Measured properties

H2 (solid, normal hydrogen, 5 K) | measured | density 88.5 kg/m³
Cu (very pure, 293 K) | measured | density 8930 kg/m³
(Fe0.76Mg0.21Ca0.03)3Al2Si3O12 (Ia-3d, garnet) | measured | density 4160 kg/m³
Rh (293 K) | measured | density 12500 kg/m³